According to lab measurements, CeNi2Al3 (CaCu5 type superstructure) has a unit cell of a = 5.28 Å, c = 4.04 Å. According to lab measurements, LiNi0.4Mn0.4Co0.2O2 (R-3m, R-3m layered) has a unit cell of a = 2.86 Å, c = 14.27 Å.